formula	unit cell (measured)
Ag2HgSnS4 (orthorhombic)	a = 8.203 Å
Ca2Al2FeOH(SiO4)3 (epidote)	a = 8.89 Å, b = 5.63 Å, c = 10.19 Å
Ba0.9Ca0.1MnO3 (powder, 2H hexagonal perovskite, nominal composition, minor Ba3Mn2O8 and MnO2 present, 298 K)	a = 5.7 Å, c = 4.8 Å
OsP2 (loellingite, 298 K)	b = 5.901 Å
Ta3O7F (orthorhombic, high-temperature modification)	a = 16.69 Å, b = 3.935 Å, c = 8.915 Å
SiC (α)	a = 3.087 Å, c = 15.117 Å
LiFePO4 (powder, olivine, regenerated, 0.2842% Al impurity)	a = 10.329 Å, b = 6.007 Å, c = 4.692 Å
UNiGe2 (CeNiGe2 type, orthorhombic)	a = 3.97 Å, b = 16.48 Å, c = 4.08 Å
TiO2 (tP6)	a = 4.59 Å
CaNaBeSi2O6F (leucophanite)	a = 7.4 Å, b = 7.41 Å, c = 9.99 Å
V2O3 (R-3c, corundum, 298 K)	a = 4.952 Å, c = 14.005 Å
PrBa2Cu2.55Zn0.45O7 (ceramic, oxygen content 7-δ)	a = 3.909 Å, b = 3.921 Å, c = 11.686 Å
Ag2Yb (I4/mmm, CaC2 type)	a = 3.624 Å, c = 8.88 Å
Cs (Im-3m, bcc, 100 K)	a = 6.05 Å
SrFe0.925S0.075O3 (Pm-3m, powder, cubic perovskite, oxygen-deficient (3-delta, delta not given), prepared in air, some carbonate present)	a = 3.877 Å
Al(UO2)3(PO4)2O(OH)(H2O)7 (upalite)	a = 13.704 Å, b = 16.82 Å, c = 9.332 Å
Er6MnGe2S14 (hexagonal)	c = 5.8 Å
UBe13 (fcc)	a = 10.226 Å
CsNdSiS4 (orthorhombic)	a = 6.418 Å, b = 6.713 Å, c = 17.742 Å
Tb2O3 (Ia-3, D5_3 (bixbyite type))	a = 10.72 Å
ScH0.30 (80 K)	a = 3.329 Å, c = 5.285 Å
ErFe7.4Mn4.6 (I4/mmm, polycrystal, ThMn12 type, nominal composition, 298 K)	a = 8.472 Å, c = 4.755 Å
V3GaN (orthorhombic)	a = 2.95 Å, b = 10.3 Å, c = 7.931 Å
AmCl3 (hexagonal)	a = 7.38 Å, c = 4.25 Å
LiFe5O8 (P4332, α, inverse spinel, heated in air at 850 C)	a = 8.338 Å
La0.85Eu0.05Sm0.1(BO2)3 (powder, α, monoclinic)	a = 7.918 Å, b = 8.128 Å, c = 6.443 Å
KNO3 (aragonite type, phase stable below 127 C)	a = 5.42 Å, b = 9.17 Å, c = 6.45 Å
TbN	a = 4.92 Å
HgO (orthorhombic)	a = 6.607 Å, b = 5.525 Å, c = 3.522 Å
NH4FeBP2O8(OH) (monoclinic)	c = 9.689 Å
PdGeS3 (monoclinic)	a = 14.217 Å, b = 3.452 Å, c = 9.079 Å
K2(UO2)2(V2O8)	a = 6.59 Å, b = 8.403 Å, c = 10.43 Å